Reported measurements

Experiment gives FeS2 (cubic, calorimetric) a Debye temperature of 630 K. Experiment gives Ta (low-temperature limit, calorimetric) a Debye temperature of 245 K. Experiment gives Ir (fcc, approximate) a Debye temperature of 420 K. Experiment gives Na (approximate value) a Debye temperature of 150 K. Experiments find that Ag (average of fits to heat capacity, 35-273 K, calorimetric) has a Debye temperature of 213.5 K. Experiment gives Sc (P63/mmc, hcp (alpha), 0 K) a Debye temperature of 345.3 K. Experiment gives Yb (low-temperature limit) a Debye temperature of 118 K. Experiment gives Ba8Cu5Si18Ge23 (type-I clathrate, diffraction) a Debye temperature of 310 K. Experiment gives Lu (low-temperature limit) a Debye temperature of 190 K. Experiment gives Sn (gray) a Debye temperature of 210 K. Experiment gives Ba8Ni3Si43 (Pm-3n, clathrate type-I, calorimetric) a Debye temperature of 415 K. Experiments find that TiB2 (calorimetric) has a Debye temperature of 807 K. Experiment gives Hg (solid, from specific heat between 1/2 and 3/4 of the Debye temperature, calorimetric) a Debye temperature of 96 K. Experiment gives Sr (resistivity) a Debye temperature of 171 K. Experiments find that Pb (high-temperature value, T > theta/5, calorimetric) has a Debye temperature of 88 K. Experiments find that MgCu2 (Fd-3m, C15) has a Debye temperature of 332 K.